Reported measurements

As measured, SiC (ceramic, α, pressureless-sintered dense commercial ceramic) is found to have a Vickers hardness of 2400 kgf/mm². As measured, Fe (powder, microhardness of powder particles, 10 um indent diagonal, load-dependent) is found to have a Vickers hardness of 143 kgf/mm².